Experimental results

[measured] RbNH2SO3 (at 589 nm): birefringence = 0.015
[measured] LiTaO3 (stoichiometric, negative uniaxial, approximate): birefringence = 0.003
[measured] Al6Si2O13: birefringence = 0.01
[measured] ZrSiO4 (at 589 nm, zircon, uniaxial positive): birefringence = 0.06
[measured] Na2B4O7(H2O)10 (at 589 nm, borax, gamma minus alpha): birefringence = 0.03
[measured] Cu(UO2)2(PO4)2(H2O)8 (at 640 nm, metatorbernite, approximate, uniaxial positive): birefringence = 0.004
[measured] ZnS (P63mc, at 1500 nm, wurtzite): birefringence = 0.004
[measured] CaSO4(H2O)2 (gypsum, approximate value): birefringence = 0.009
[measured] CaTiSiO5 (at 589 nm, titanite): birefringence = 0.146
[measured] MnCO3 (at 589 nm, rhodochrosite, uniaxial negative): birefringence = 0.219
[measured] Pb0.92La0.08(Zr0.65Ti0.35)0.98O3 (ceramic, at 632.8 nm, effective value, poled ceramic at saturation remanence, 2 um grains, 298 K): birefringence = 0.0044
[measured] Pb2V2O7 (at 589 nm, chervetite): birefringence = 0.279
[measured] Be3Al2Si6O18 (at 589 nm, beryl, emerald, Cr-coloured): birefringence = 0.006
[measured] CdS (P63mc, at 10600 nm, wurtzite): birefringence = 0.013